{"formula": "As (hexagonal cell)", "source": "lab-measured", "unit cell": "a = 3.76 Å, c = 10.548 Å"}
{"formula": "Ge4As2Te7 (trigonal)", "source": "lab-measured", "unit cell": "a = 4.106 Å, c = 72.17 Å"}
{"formula": "GaN (3C, 298 K)", "source": "lab-measured", "unit cell": "a = 4.52 Å"}
{"formula": "Si3N4 (P31c, α)", "source": "lab-measured", "unit cell": "a = 7.76 Å, c = 5.62 Å"}
{"formula": "NdCl3(H2O)6 (298 K)", "source": "lab-measured", "unit cell": "a = 9.72 Å"}
{"formula": "Ca3Pd (oP16)", "source": "lab-measured", "unit cell": "a = 7.699 Å, b = 9.937 Å, c = 6.691 Å"}
{"formula": "Fe0.94Ru0.06 (cI2)", "source": "lab-measured", "unit cell": "a = 2.883 Å"}
{"formula": "Ni2MgSb (Fm-3m, L2_1)", "source": "lab-measured", "unit cell": "a = 6.05 Å"}
{"formula": "ThN (Fm-3m, B1 (NaCl))", "source": "lab-measured", "unit cell": "a = 5.155 Å"}
{"formula": "Co3O4 (spinel)", "source": "lab-measured", "unit cell": "a = 8.126 Å"}
{"formula": "ZnSO4 (orthorhombic)", "source": "lab-measured", "unit cell": "a = 8.6 Å, b = 6.7 Å, c = 4.8 Å"}
{"formula": "KRh2As2 (I4/mmm, ThCr2Si2 type)", "source": "lab-measured", "unit cell": "a = 3.987 Å, c = 13.267 Å"}
{"formula": "SiO2 (coesite)", "source": "lab-measured", "unit cell": "a = 7.146 Å, b = 12.38 Å, c = 7.183 Å"}
{"formula": "Fe2Ti4O (Fd-3m, E9_3)", "source": "lab-measured", "unit cell": "a = 11.275 Å"}
{"formula": "CsPuF6 (R-3, KOsF6 type, hexagonal axes)", "source": "lab-measured", "unit cell": "a = 8.006 Å, c = 8.37 Å"}
{"formula": "SiC (hexagonal, in-plane, (0001) substrate)", "source": "lab-measured", "unit cell": "a = 3.08 Å"}